Measured properties

NiO | measured | density 6.87 g/cm³
SiO2 (high tridymite, high-temperature phase) | measured | density 2.22 g/cm³
Cs2SeO4 (293 K) | measured | density 4.4528 g/cm³
TiO2 (rutile, specific gravity) | measured | density 4.2 g/cm³